Measurements on ZnO (polycrystal, hexagonal, polycrystal average from single-crystal data, 293 K) yield a Young's modulus of 122 GPa. Measurements on Si (film, polycrystalline LPCVD film, annealed 2 h at 1100 C) yield a Young's modulus of 166 GPa. By experiment, one obtains for VC (297 K) a Young's modulus of 434 GPa. Measurements on MgAl2O4 (ceramic, spinel, approximate, transparent sintered, fine-grained) yield a Young's modulus of 275 GPa. By experiment, one obtains for W2N (film, fcc, 298 K) a Young's modulus of 295 GPa. By experiment, one obtains for C (amorphous, film, a-C, sputter-deposited) a Young's modulus of 138 GPa. By experiment, one obtains for Ta (293 K) a Young's modulus of 186 GPa. By experiment, one obtains for MgO a Young's modulus of 248 GPa.